Values from experiment

Experiment gives TiN0.99 (300 K) a thermal conductivity of 27.4 W/(m K).